Sr₄Ta₂O₉
Bandgap: 4.81 eV

SrFe₄Sb₁₂
Bandgap: 0 eV